Laboratory data

compound, source, piezoelectric coefficient d21 [pC/N]
"Li2SO4(H2O) (monoclinic, point group 2)", experimental, -3.6